Measured properties

Q: What bond length has been measured for Li2MoF6 (for Mo-F)?
A: 1.936 Å.

Task: give the experimental result for MgSiO3 (perovskite, for Mg-O).
Answer: bond length 2.014 Å

Task: give the experimental result for LiI (solid compared with melt, probably near melting point, for Li-I).
Answer: bond length 3.12 Å

Q: What bond length has been measured for CuFeS2 (I-42d, chalcopyrite, for Fe-S)?
A: 2.255 Å.

Q: What bond length has been measured for Ce6O4(OH)4(SO4)6 (I4/m, mean distance in sulfate groups, for S-O)?
A: 1.44 Å.

Q: What bond length has been measured for V (for V-V)?
A: 2.632 Å.

Task: give the experimental result for HgS (cinnabar, along the chains, for Hg-S).
Answer: bond length 2.39 Å

Q: What bond length has been measured for TiO2 (Pbca, brookite, Ti-O(Ia) bond, for Ti-O, 698 K)?
A: 1.985 Å.